composition	unit cell (measured)
Al2O3 (Fd-3m, γ)	a = 7.924 Å
BAs	a = 4.777 Å
Rh5Si3 (Rh5Ge3 type)	a = 5.317 Å, b = 10.131 Å, c = 3.895 Å
Na6Al6Si6O24(H2O)4 (P-43m, sodalite (hydrate))	a = 8.88 Å
H2O (R-3c, ice IV, metastable, at 1 atm, along c, 110 K)	c = 17.05 Å
BaSO4 (barytes)	a = 8.87 Å, b = 5.45 Å, c = 7.15 Å
Cu3DyS3 (P-3, trigonal)	a = 3.881 Å, c = 6.366 Å
Cu9Fe9S16 (P-42m, mooihoekite)	a = 10.585 Å, c = 5.383 Å
Ni52Mn12.5Fe12.5Ga23 (Fm-3m, L2_1 Heusler, austenite, very weak gamma-phase trace, 300 K)	a = 5.793 Å
YBa2Cu3O6 (P4/mmm, ceramic, tetragonal, 298 K)	a = 3.852 Å, c = 11.804 Å
BaOs4P12 (Im-3, powder, filled skutterudite, 298 K)	a = 8.124 Å
GaAs (F-43m, zinc blende)	a = 5.635 Å
K2Ba4C60 (bcc)	a = 11.212 Å
Ag2Se (α, body-centred cubic anion lattice, 523 K)	a = 4.98 Å
Li2FeSiO4 (P21/n)	a = 8.231 Å, b = 5.022 Å, c = 8.232 Å
Sr0.99AlEu0.01SiN3 (orthorhombic)	a = 9.843 Å, b = 5.76 Å, c = 5.177 Å
GdCo4B (P6/mmm, CeCo4B type, 298 K)	c = 6.879 Å
Cr2O3 (R-3c, corundum, 1343 K)	a = 5 Å, c = 13.68 Å
Ca3N2	a = 11.48 Å
FeS (α (low-temperature), hP24)	a = 5.968 Å, c = 11.74 Å
Th0.30Y0.26WO4 (cubic)	a = 7.085 Å
LaFeO3 (powder, orthorhombic perovskite, nanocrystalline, crystallite size about 29 nm)	a = 5.551 Å, b = 7.852 Å, c = 5.551 Å
Ce (Fm-3m, α, fcc, low-temperature phase)	a = 4.85 Å
ZnCe6Si2S14 (hexagonal)	a = 10.18 Å, c = 5.701 Å
HgCl2 (HgCl2 type, orthorhombic)	a = 12.735 Å, b = 5.963 Å, c = 4.325 Å
ThAl(UO2)7O2(PO4)4(OH)5(H2O)15 (althupite, triclinic)	a = 10.935 Å, b = 18.567 Å, c = 13.504 Å
Li2Si	a = 7.7 Å, b = 4.41 Å, c = 6.56 Å
Tl2Ba2Ca2Cu3O10 (Tl-2223, self-flux grown, nominal oxygen content)	a = 3.855 Å
SrFe12O19	a = 5.87 Å, c = 23.08 Å
Li2Ga2GeS6 (orthorhombic)	c = 6.84 Å
TlTi3C (Pm-3m, cubic antiperovskite)	a = 4.209 Å
U2N2P (P-3m1, Ce2O2S type)	a = 3.805 Å, c = 6.596 Å